Experimental results

NaSbF6 (Fm-3m, NaSbF6 type, cubic) by measurement -> unit cell a = 8.18 Å
NpB2C (R-3m, ThB2C type) by measurement -> unit cell a = 6.53 Å, c = 10.77 Å